Laboratory data

Experiment gives KBr (298 K) an electronic permittivity of 2.4. Experiment gives FeS2 (298 K) an electronic permittivity of 20. Experiment gives GaP (F-43m, zincblende) an electronic permittivity of 8.8. Experiment gives ZnTe (zincblende) an electronic permittivity of 7.3. Experiments find that AlAs (F-43m, film, zincblende, polycrystalline film, 300 K) has an electronic permittivity of 8.5. Experiments find that GeSe (orthorhombic, along a) has an electronic permittivity of 19. Experiment gives CsBr (Pm-3m, CsCl structure, 290 K) an electronic permittivity of 2.8. Experiments find that NaCl (square of refractive index, labelled sodium D line) has an electronic permittivity of 2.2. Experiment gives GdP (bound-electron part, free-carrier contribution subtracted, 300 K) an electronic permittivity of 11. Experiments find that Al2O3 (amorphous) has an electronic permittivity of 3.2. Experiments find that SnO2 (approximate value) has an electronic permittivity of 4.1. Experiments find that PbTe (approximate value) has an electronic permittivity of 33. Experiment gives SiC (cubic) an electronic permittivity of 6.5. Experiments find that SiC (infrared Lorentz oscillator parameter) has an electronic permittivity of 6.7. Experiment gives LiF (Fm-3m, NaCl type) an electronic permittivity of 2. Experiment gives SiO2 (amorphous) an electronic permittivity of 2.1.